Laboratory data

## Ba6Ti2Nb8O30
Experimental results
ferroelectric Curie temperature: 505 K

## NaNO2 (Imm2)
Experimental results
ferroelectric Curie temperature: 437 K

## KH2PO4 (tetragonal to orthorhombic transition)
Experimental results
ferroelectric Curie temperature: 123 K

## HBr (solid)
Experimental results
ferroelectric Curie temperature: 90 K

## BaTiO3 (cubic to tetragonal transition)
Experimental results
ferroelectric Curie temperature: 403 K